By experiment, one obtains for TiAg (P4/nmm, γCuTi type (B11)) a unit cell of c = 8.12 Å.
By experiment, one obtains for Ni49.9Mn28.5Ga21.6 (polycrystal, 7M martensite, as-spun fibre, 263 K) a unit cell of a = 4.25 Å, b = 5.53 Å, c = 42.34 Å.
Measurements on NiSO4(H2O)6 (P41212, tetragonal) yield a unit cell of a = 6.8 Å, c = 18.3 Å.
By experiment, one obtains for CeMg (Pm-3m, CsCl type, 298 K) a unit cell of a = 3.899 Å.
By experiment, one obtains for NiS2 (Pa-3, powder, pyrite type, stoichiometric synthetic sample) a unit cell of a = 5.677 Å.
By experiment, one obtains for Ce (Fm-3m, γ, fcc, phase stable above 61 C) a unit cell of a = 5.161 Å.
Measurements on BaGeO3 (high-temperature chain-like pyroxenoid) yield a unit cell of a = 4.58 Å, b = 5.68 Å, c = 12.76 Å.
Measurements on GdCo2 (as prepared, not degassed, possible hydrogen contamination) yield a unit cell of a = 7.264 Å.
By experiment, one obtains for BaTiSi3O9 a unit cell of a = 6.61 Å, c = 9.73 Å.
Measurements on CuCe3SnS7 (hexagonal) yield a unit cell of c = 6.01 Å.
By experiment, one obtains for Ni0.86Fe2.13O4 (Fd-3m, ceramic, spinel) a unit cell of a = 8.346 Å.
By experiment, one obtains for U3O8 (β) a unit cell of a = 7.07 Å, b = 11.45 Å, c = 8.3 Å.
By experiment, one obtains for CaNd(CO3)2(OH)(H2O) (calcioancylite-(Nd)) a unit cell of a = 7.212 Å, b = 4.976 Å, c = 8.468 Å.
By experiment, one obtains for VO(PO4) (P4/n, α) a unit cell of c = 4.11 Å.
By experiment, one obtains for Rb (Im-3m, bcc, 100 K) a unit cell of a = 5.63 Å.
By experiment, one obtains for PtPb4 (P4/nbm) a unit cell of a = 6.66 Å, c = 5.97 Å.
Measurements on Be3N2 (Mn2O3 type) yield a unit cell of a = 8.13 Å.
Measurements on Ca2(SiO3)(OH)2 (hillebrandite) yield a unit cell of a = 3.64 Å, b = 16.31 Å, c = 11.83 Å.
Measurements on YbAl2 (Fd-3m, MgCu2 type (C15)) yield a unit cell of a = 7.88 Å.
Measurements on Dy (P63/mmc, hcp, 298 K) yield a unit cell of a = 3.58 Å, c = 5.66 Å.
Measurements on Na2Al10.66O16.99 (β''-Al2O3, hexagonal axes) yield a unit cell of a = 5.59 Å.
Measurements on Mn0.75Fe2.25O4 (Fd-3m, spinel, coexisting with wustite, quenched from 1000 C) yield a unit cell of a = 8.482 Å.
By experiment, one obtains for Fe3Al2(SiO4)3 (Ia-3d, almandine (garnet)) a unit cell of a = 11.522 Å.
By experiment, one obtains for Cu2CoGeSe4 (orthorhombic) a unit cell of c = 5.494 Å.
By experiment, one obtains for Fe (Im-3m, α, crystallites in annealed Fe-Zr-B multiphase sample, 298 K) a unit cell of a = 2.866 Å.
Measurements on Ni0.6Ti0.4Fe2O4 (Fd-3m, polycrystal, spinel, 298 K) yield a unit cell of a = 8.403 Å.
Measurements on CeGa2 (hexagonal) yield a unit cell of a = 4.312 Å, c = 4.316 Å.
By experiment, one obtains for C (P63/mmc, graphite) a unit cell of a = 2.463 Å, c = 6.714 Å.
By experiment, one obtains for Cs (Im-3m, bcc, 298 K) a unit cell of a = 6.13 Å.
Measurements on Hf (293 K) yield a unit cell of a = 3.188 Å, c = 5.042 Å.
By experiment, one obtains for FeTe (P63/mmc, NiAs type) a unit cell of a = 3.8 Å, c = 5.65 Å.
By experiment, one obtains for V0.985Al0.015O2 (T (triclinic), 295 K) a unit cell of a = 9.06 Å, b = 5.772 Å, c = 4.52 Å.